| compound | unit cell, experimental |
|---|---|
| Ca2Mn7Si10O28(OH)2(H2O)5 (triclinic) | a = 8.849 Å, b = 9.277 Å, c = 11.98 Å |
| Mn3Ga (I4/mmm, polycrystal, D0_22, annealed at 400 C) | a = 3.91 Å, c = 7.113 Å |
| CdF2 (Fm-3m, fluorite, 298 K) | a = 5.4 Å |
| Al1.67N0.33O2.01 (γ, 33 mol% AlN) | a = 7.95 Å |
| Zn(OH)2 (wülfingite) | a = 8.49 Å, b = 5.162 Å, c = 4.917 Å |
| Pu (I4/mmm, δ', 738 K) | a = 3.327 Å, c = 4.482 Å |
| SmN | a = 5.04 Å |
| AlPO4 (P3121, α-quartz structure, 373 K) | a = 4.95 Å, c = 10.948 Å |
| Nb0.65Ir0.35 (P42/mnm, σ-phase) | a = 9.888 Å, c = 5.072 Å |
| FeHfF6 (R-3, LiSbF6 type, low-temperature form, at or below 258 K) | c = 14.03 Å |
| Pr0.97Co4Sb9.52Ge2.61 (powder, filled skutterudite) | a = 8.946 Å |
| PrOs2 (P63/mmc, MgZn2 type (C14)) | a = 5.359 Å, c = 8.938 Å |
| Ni3Ta (polycrystal, tetragonal, phase within multiphase Ni-Al-Ta alloy, dissolves about 2-3 at.% Al) | c = 7.394 Å |
| TlI (Pm-3m, cubic B2 (CsCl type)) | a = 4.19 Å |
| CsFeS2 | a = 7.13 Å, b = 11.92 Å, c = 5.42 Å |
| Cu9GeS5.421 (β-Cu8GeS6 type, cubic) | a = 9.957 Å |
| Nb0.412Rh0.588 (orthorhombic) | a = 2.813 Å, b = 4.818 Å, c = 4.51 Å |
| Ni2.42Ti0.74Si0.05O4 (Fd-3m, powder, defect spinel) | a = 8.322 Å |
| SrAs2O6 (P-31m, PbSb2O6 type) | a = 4.85 Å, c = 5.41 Å |
| Ta3O7F (orthorhombic, cell 6.478 x 10.496 x 3.907 A) | a = 6.478 Å, b = 10.496 Å, c = 3.907 Å |
| PdH0.607 (Fm-3m, β (fcc Pd lattice), 293 K) | a = 4.025 Å |
| CaTa2O6 (orthorhombic) | a = 11.068 Å, b = 7.505 Å, c = 5.378 Å |
| NbFe2 (P63/mmc, C14) | a = 4.845 Å, c = 7.893 Å |
| Zn4(OH)2Si2O7(H2O) (hemimorphite, 298 K) | a = 8.37 Å, b = 10.719 Å, c = 5.12 Å |